composition & method & density [g/cm³] \\
\hline
CaMnFe(PO4)2(OH)(H2O)2 (Pbca, wilhelmvierlingite, measured specific gravity) & experiment & 2.58 \\
ZnCr2Se4 (Fd-3m, spinel) & experiment & 5.55 \\
InBr3 (C2/m) & experiment & 4.74 \\
Pt (face-centered cubic) & experiment & 21.45 \\
As (grey (α), 293 K) & experiment & 5.9 \\
SiO (pellets from heated, compressed Si and SiO2 mixture, 300 K) & experiment & 2.146 \\
Si (film, polycrystalline (polysilicon)) & experiment & 2.32 \\
Ga2O & experiment & 4.8 \\
Co (298 K) & experiment & 8.832 \\
Cs (printed as specific gravity) & experiment & 1.87 \\
Bi12SiO20 & experiment & 9.14 \\
Pu (listed with atomic mass 244, 293 K) & experiment & 20.26 \\
HfN (Fm-3m, NaCl type) & experiment & 14 \\
Ca3Cr2Si3O12 (Ia-3d, uvarovite garnet, natural mineral, specific gravity) & experiment & 3.8 \\
CoAs3 (Im-3, skutterudite) & experiment & 6.5 \\
FeCl2 (lawrencite) & experiment & 3.1 \\
HoOF & experiment & 8.4 \\
Cu2In4Te7 (F-43m, sphalerite, directly measured, not X-ray) & experiment & 5.93 \\
Ce2Si2O7 (P21/c, powder, type G (pseudo-orthorhombic, P21/n), 293 K) & experiment & 4.81 \\
Mo (180 K) & experiment & 10.238 \\
MgBr2 (observed density) & experiment & 3.722 \\
HBO2 (P-43n, metaborite, measured specific gravity) & experiment & 2.47 \\
Zn2Fe(PO4)2(H2O)4 (phosphophyllite) & experiment & 3.08 \\
PbS (galena, natural crystal) & experiment & 7.575 \\